| composition | cohesive energy [kcal/mol], measured |
|---|---|
| Be (heat of formation of gaseous atoms) | 78 |
| Mo (sublimation enthalpy at 298 K, 298 K) | 156 |
| Au (energy of vaporization) | 88.8 |
| Cs (heat of vaporization to atoms) | 18.8 |
| Ho (heat of sublimation at 298 K, 298 K) | 71.7 |
| W (heat of vaporization to atoms) | 201.6 |
| Au (fcc, sublimation enthalpy to monatomic gas, 298.15 K) | 87.5 |
| Ba (enthalpy of atomisation at 298 K, 298 K) | 43.5 |
| Os (enthalpy of formation of gaseous atoms at 298 K, 298 K) | 188 |
| Rh (enthalpy of sublimation at 298 K, 298 K) | 133 |
| Zn (enthalpy of sublimation) | 31.2 |
| Pt (Fm-3m, fcc, atomization enthalpy at 298 K, 298 K) | 135 |
| Mo (enthalpy of atomisation at 298 K, 298 K) | 157.3 |
| Ag (Fm-3m, A1, heat of sublimation at 298 K, 298 K) | 67.9 |
| Na (enthalpy of atomisation at 298.15 K, 298.15 K) | 25.857 |
| Th (enthalpy of atomisation at 298 K, 298 K) | 136.6 |
| Mo (atomization enthalpy at 298 K, 298 K) | 157.5 |
| Sb (heat of atomization at 25 C, 298 K) | 62.7 |
| Ga (orthorhombic, enthalpy of atomization, 298 K) | 69 |
| Sn (enthalpy of atomisation at 298 K, 298 K) | 72.5 |
| Lu (heat of formation of gaseous atoms) | 102 |
| Cs (heat of atomization at 0 K, 0 K) | 18.67 |
| Y (heat of atomization at 25 C, 298 K) | 101.5 |
| AgBr (Fm-3m, NaCl type) | 118.7 |
| Li (standard enthalpy of formation of gaseous atoms) | 38.4 |
| Na (enthalpy of atomisation at 0 K, 0 K) | 25.92 |
| BeO (298 K) | 269 |
| Sc (enthalpy of atomization at 298 K, 298 K) | 90.3 |
| Yb (fcc, heat of sublimation, 298 K) | 38.2 |
| Cs (enthalpy of sublimation) | 18.8 |
| S (heat of atomization from standard state, 298 K) | 66 |
| Cs (heat of atomization at 300 K, 300 K) | 19 |